formula	refractive index (measured)
Al2O3 (R-3c, corundum, gem ruby or sapphire)	1.8
Ca4Al2O6(SO4)(H2O)12 (at 589 nm, AFm monosulfate, trigonal, along c)	1.5
Mg(OH)2 (at 589 nm, along c)	1.6
KNbO3 (at 532.1 nm, along c)	2.4
Ce2(SO4)3(H2O)4 (at 589 nm, monoclinic, greatest principal value)	1.6
CdSe (at 1000 nm, in the basal plane)	2.5
Ag (at 600 nm, bulk sample, 298 K)	0.05
K2Mg5Fe3Al(SO4)12(H2O)18 (Fd-3c, at 589 nm, magnesiovoltaite, natural, minor Mn, Zn and Na; anomalously anisotropic, uniaxial, in the basal plane)	1.6
NaCu2(SO4)2OH(H2O) (C2/m, at 589 nm, natrochalcite, middle principal value)	1.7
Ge (at 365 nm)	4.1
Al(OH)3 (at 589 nm, bayerite, mean index, precipitate dried at 110 C)	1.6
Al2Si4O10(OH)2 (pyrophyllite)	1.6
Pb5(AsO3)3Cl (P63, at 589 nm, finnemanite, in the basal plane)	2.3
K2SiO3 (at 589 nm, middle principal value, 298 K)	1.5
NaCl (at 690 nm)	1.6
PbO2 (at 589 nm)	2.3
SiO2 (amorphous, silica glass, average index)	1.5
Ca2BeSi2O7 (P-421m, at 589 nm, gugiaite, along c)	1.7
Si (at 405 nm)	5.4
NaAlSiO4 (at 589 nm, nepheline, along c, 298 K)	1.5
Mn3Al2Si3O12 (at 589 nm, spessartine)	1.8
ZnSe (at 6020 nm)	2.4
Be2(OH)BO3 (Pbca, at 589 nm, hambergite, least principal value)	1.6
Na0.071Ca0.926K0.003Al1.926Si2.074O8 (at 589 nm, anorthite, natural, greatest principal value)	1.6